Measured properties

Ba(Co0.5U0.5)O3 (Fm-3m, (NH4)3FeF6 type) was studied experimentally, and its unit cell equals a = 8.374 Å.

Ba2Ce(CO3)3F (kukharenkoite-(Ce)) was studied experimentally, and its unit cell equals a = 13.396 Å, b = 5.067 Å, c = 6.701 Å.